Experimental results

- Na0.5H0.5AlSi2O6 (P6222, β-quartz type): unit cell (measured) a = 5.15 Å, c = 5.458 Å
- Cu2MnSn (cubic): unit cell (measured) a = 6.178 Å
- Ni0.644In0.356 (ε, NiAs (B8) type, 35.6 at.% In): unit cell (measured) a = 4.186 Å, c = 5.163 Å
- Co (Fm-3m, α, fcc, above 422 C): unit cell (measured) a = 3.545 Å
- Cu8SiS6 (orthorhombic): unit cell (measured) a = 6.998 Å
- TlBa2CaCu2O7 (tetragonal): unit cell (measured) a = 3.83 Å, c = 12.68 Å
- AgI (P63mc, wurtzite): unit cell (measured) a = 4.59 Å, c = 7.53 Å
- Gd2O3 (Ia-3, C-type (cubic Mn2O3 type)): unit cell (measured) a = 10.797 Å
- Cs2MnCl4 (I4/mmm, powder, α, K2NiF4 type): unit cell (measured) a = 5.137 Å
- Zn3(PO4)2(H2O)4 (parahopeite): unit cell (measured) a = 5.77 Å, b = 7.55 Å, c = 5.28 Å
- ZnO (P63mc, wurtzite, 300 K): unit cell (measured) a = 3.25 Å, c = 5.21 Å
- La0.77B6 (metal-deficient limit of homogeneity range): unit cell (measured) a = 4.156 Å